Measured properties

Experiments find that Ca2Mg5Si8O22(OH)2 (tremolite) has a density of 2.98 g/cm³.
Experiment gives K2TiF6 (293 K) a density of 2.992 g/cm³.
Experiments find that Mo2B (I4/mcm, CuAl2 type, theoretical (X-ray) density) has a density of 9.31 g/cm³.
Experiments find that ZrBeSi (filled NiAs type) has a density of 4.95 g/cm³.
Experiment gives Pb9Sb8S21 (C2/c) a density of 6.03 g/cm³.
Experiments find that SiO2 (quartz, X-ray density from cell volume) has a density of 2.649 g/cm³.
Experiment gives Pb2O(SO4) (298 K) a density of 6.92 g/cm³.
Experiments find that Nd0.01Ce0.08Zr0.91O1.995 (powder, tetragonal, theoretical density from lattice constants) has a density of 6.21 g/cm³.
Experiment gives C (Fd-3m, diamond, theoretical density) a density of 3.513 g/cm³.
Experiment gives CdO (cubic) a density of 8.2 g/cm³.
Experiment gives NH2OH (solid) a density of 1.332 g/cm³.
Experiments find that U3O8 (orthorhombic, calculated from crystal structure) has a density of 8.39 g/cm³.